Laboratory data

Measurements on GaN (approximate) yield an electron affinity of 4.1 eV.
By experiment, one obtains for Si (Fd-3m, diamond, called work function in source, conduction band minimum to vacuum) an electron affinity of 4.05 eV.
Measurements on Ne (solid) yield an electron affinity of -1.4 eV.
By experiment, one obtains for ZnS (F-43m, zincblende) an electron affinity of 3.9 eV.
Measurements on Si (Fd-3m, diamond, 300 K) yield an electron affinity of 4.01 eV.
Measurements on GaAs (p-type) yield an electron affinity of 4.07 eV.
By experiment, one obtains for Te an electron affinity of 4.6 eV.
By experiment, one obtains for Ge an electron affinity of 4.1 eV.
Measurements on ZnTe (300 K) yield an electron affinity of 3.5 eV.
By experiment, one obtains for ZnSe (cubic) an electron affinity of 4.1 eV.
Measurements on AlSb (300 K) yield an electron affinity of 3.6 eV.
By experiment, one obtains for Cs3Bi an electron affinity of 1.3 eV.